Laboratory data

When BaSO4 (Pnma, barite type, shortest S-O distance, for S-O) is measured, the bond length is 1.454 Å. When Pb4FeSb6S14 (P21/c, jamesonite, distorted octahedron, for Fe-S) is measured, the bond length is 2.53 Å. When ZrO2 (baddeleyite, for Zr-O) is measured, the bond length is 2.04 Å. When KMnCl3(H2O)2 (P-1, shorter of two Mn-O distances, for Mn-O) is measured, the bond length is 2.182 Å.